Researchers measured W (1400 K) and found that its thermal conductivity is 1.11 W/(cm K).

When Fe (273.2 K) is measured, the thermal conductivity is 0.865 W/(cm K).

Researchers measured Si (electrical conductivity 500 S/cm, 298 K) and found that its thermal conductivity is 1.133 W/(cm K).

When PbTe (273 K) is measured, the thermal conductivity is 0.024 W/(cm K).

Researchers measured Ge (300 K) and found that its thermal conductivity is 0.61 W/(cm K).

Researchers measured SnO2 (ceramic, 98 wt% SnO2, bulk density 6.56 g/cm3, 335.2 K) and found that its thermal conductivity is 0.281 W/(cm K).

Researchers measured BeO (1300 K) and found that its thermal conductivity is 0.258 W/(cm K).

When InAs (total, n-type, 1023 K) is measured, the thermal conductivity is 0.075 W/(cm K).

When SiC (P63mc, 6H) is measured, the thermal conductivity is 5 W/(cm K).

Researchers measured Si3N4 (298 K) and found that its thermal conductivity is 0.45 W/(cm K).

Researchers measured Si (Fd-3m, diamond) and found that its thermal conductivity is 1.51 W/(cm K).

When Bi2Te3 (lattice part, approximate, 298 K) is measured, the thermal conductivity is 0.015 W/(cm K).

Researchers measured Pt (at least 99.9% pure, 6 K) and found that its thermal conductivity is 11.8 W/(cm K).

Researchers measured Rb (bcc, 298 K) and found that its thermal conductivity is 0.582 W/(cm K).

Researchers measured Al2O3 (ceramic, specific gravity 3.8, not fully dense) and found that its thermal conductivity is 0.29 W/(cm K).

Researchers measured Cu (polycrystal, electrolytic copper) and found that its thermal conductivity is 3.935 W/(cm K).

Researchers measured Al2O3 (along c, 298 K) and found that its thermal conductivity is 0.35 W/(cm K).

When Ca5(PO4)3F (P63/m, apatite, along c) is measured, the thermal conductivity is 0.021 W/(cm K).

When In (350 K) is measured, the thermal conductivity is 0.815 W/(cm K).

Researchers measured C (graphite, pyrolytic graphite, along c) and found that its thermal conductivity is 0.03 W/(cm K).

When SiC (polycrystal, β, CVD, 99.4% dense, 0.05 um grains, 373 K) is measured, the thermal conductivity is 0.137 W/(cm K).

Researchers measured BN (cubic, 300 K) and found that its thermal conductivity is 6 W/(cm K).

When Au (at least 99.9% pure, 10 K) is measured, the thermal conductivity is 28.2 W/(cm K).

When Be3Al2Si6O18 (P6/mcc, beryl, green natural crystal, in the basal plane, 577.2 K) is measured, the thermal conductivity is 0.0435 W/(cm K).